Values from experiment

(NH4)2SiF6 (β (hexagonal)) was studied experimentally, and its density equals 2.152 g/cm³.
HgO (rhombic, red form, 293 K) was studied experimentally, and its density equals 11.08 g/cm³.